Experiments find that Eu3TaO6 (Fm-3m, powder, (NH4)3FeF6 type) has a density of 8.45 g/cm³.

Experiments find that KCu(CN)2 (P21/c, monoclinic) has a density of 2.38 g/cm³.

Experiments find that Fe2TiO5 (pseudobrookite) has a density of 4.4 g/cm³.

Experiment gives U (Cmcm, α, orthorhombic, calculated density, 298 K) a density of 19.04 g/cm³.

Experiment gives Ca2B5O9Cl(H2O) (Cc, hilgardite-4M, measured specific gravity) a density of 2.71 g/cm³.

Experiment gives Na2B4O7(H2O)10 (printed as relative density) a density of 1.72 g/cm³.

Experiment gives SrWO4 (I41/a, scheelite, calculated from X-ray cell) a density of 6.35 g/cm³.

Experiments find that Po (β (rhombohedral)) has a density of 9.5 g/cm³.

Experiment gives Na2Si2O5 (monoclinic) a density of 2.6 g/cm³.

Experiment gives Cr (initial density of shock-compression sample) a density of 7.13 g/cm³.

Experiments find that NiSe2 (Pa-3, powder, pyrite, 298 K) has a density of 6.72 g/cm³.

Experiment gives C0.9H0.1 (amorphous, film, a-C:H, r.f. plasma from benzene, 1500 V bias, sp3/sp2 1.3) a density of 2.4 g/cm³.

Experiments find that NaBePO4 (P21/c, beryllonite, calculated from unit cell) has a density of 2.794 g/cm³.

Experiment gives CdGa2Te4 (I-4) a density of 5.771 g/cm³.

Experiments find that LiMn2O4 has a density of 4.31 g/cm³.

Experiment gives C (Fd-3m, diamond, given as specific gravity) a density of 3.52 g/cm³.